- Ti2SC (211 MAX phase): density (measured) 4.6 g/cm³
- Fe4Al2(CO3)(OH)12(H2O)3 (caresite, measured specific gravity): density (measured) 2.6 g/cm³
- SiO2 (quartz, natural euhedral mineral, typical average): density (measured) 2.6 g/cm³
- ZrSi2 (orthorhombic): density (measured) 4.8 g/cm³